composition & method & diffusion prefactor D0 [cm²/s] \\
\hline
ZrSiO4 (I41/amd, zircon, 4He, various natural zircons, for He) & experiment & 0.46 \\
Ti (β, low-temperature term of two-exponential fit, for Nb, 1270 to 1900 K) & experiment & 0.0013 \\
Sn (dilute Au, for Au, along c, 398 to 505 K) & experiment & 0.0058 \\
V (for O) & experiment & 0.011 \\
NbC (reactive diffusion forming the carbide, for C, 1973 to 2573 K) & experiment & 7.6 \\
Si (for Al) & experiment & 1.4 \\
Au (Fm-3m, fcc, for H) & experiment & 0.00056 \\
Mo (low-energy term of two-exponential fit, for Mo, 1363 to 2723 K) & experiment & 0.13 \\
Zn (P63/mmc, hcp, for Zn, in the basal plane) & experiment & 0.58 \\
Ti (β, chemical diffusion, solid solution range, for O, 1223 to 1687 K) & experiment & 1.6 \\
Fe0.9345Si0.0655 (polycrystal, for Fe, 1073 to 1373 K) & experiment & 5.2 \\
Ag2O (powder, pressed powder, for Ag, 293 to 433 K) & experiment & 5.4e-08 \\